Experimental results

compound	ordered moment (measured) [μB]
CeCu2Ge2 (I4/mmm, powder, ThCr2Si2 type, incommensurate modulated order, for Ce)	0.74
Ba2NiF6 (I4/mmm, tetragonal, for Ni, 4.2 K)	1.9
HoTiO3 (size; antiparallel to Ho ferromagnetic component, for Ti)	0.7
NaFeGe2O6 (powder, monoclinic pyroxene, incommensurate helical model, not yet saturated, for Fe, 1.6 K)	2.55